Researchers measured Sb2O3 (Pccn, valentinite) and found that its density is 5.79 g/cm³.